Experimental results

compound, source, density [g/cm³]
"Cs2MnBr4 (Pnma, orthorhombic)", measured, 3.81